Measured properties

Researchers measured CsMnF3 (hexagonal) and found that its Néel temperature is 53.5 K.
When CeNiGe2 (Cmcm, CeNiSi2 type, upper of two transitions) is measured, the Néel temperature is 3.9 K.
Researchers measured UGeTe and found that its Néel temperature is 73 K.
Researchers measured Rb2FeF4 (I4/mmm, K2NiF4 type) and found that its Néel temperature is 56.3 K.